Experimental results

compound	refractive index (measured)
MgAl2O4 (Fd-3m, at 589 nm, spinel, gemstone)	1.7
La2O3 (film, at 300 nm)	2
Pb0.915La0.085(Zr0.65Ti0.35)0.97875O3 (ceramic, at 633 nm)	2.5
PbCO3 (Pnma, at 589 nm, cerussite, mean of the principal indices)	2
Na8(Al8Si28O72)(H2O)26 (at 589 nm, barrerite, middle principal value)	1.5
BaAl2Si2O8 (at 589 nm, celsian, greatest principal value)	1.6
CdTe (film, at 10000 nm)	2.7
KCl (Fm-3m, at 9429 nm, sylvite, relative to air, 291 K)	1.5
KCl	1.5
SiC (at 589 nm, α, hexagonal, greatest principal value)	2.7
LiMnPO4 (Pnma, at 589 nm, lithiophilite, olivine type, natural mineral, least principal value)	1.7
Na2HPO4(H2O)7 (at 535 nm, monoclinic, middle principal value)	1.4
Na2HPO4(H2O)12 (at 589 nm, least principal value, 298 K)	1.4
MnSO4(H2O)4 (P21/c, at 589 nm, greatest principal value)	1.5
Cr (at 400 nm, 298 K)	2
TiO2 (P42/mnm, at 535 nm, rutile, natural crystal, relative to air, in the basal plane)	2.7
NH4H2AsO4 (at 1000 nm, tetragonal, in the basal plane)	1.6
CdS (visible light, region of no absorption)	2.6
Pb5(CrO4)2(PO4)2(H2O) (at 589 nm, embreyite, greatest principal value)	2.4
FeCl2 (at 589 nm, lawrencite)	1.6
Mg3Si2O5(OH)4 (at 589 nm, chrysotile)	1.5
Ca5CO3(SiO4)2 (at 589 nm, β, spurrite, middle principal value)	1.7
CdSe (at 2360 nm, hexagonal (6mm), along c, 293 K)	2.5
SiO2 (at 589 nm, low tridymite, monoclinic, least principal value, 293 K)	1.5